Laboratory data

- GaAs (low doping, low field, 298 K): electron mobility (lab-measured) 8000 cm²/(V s)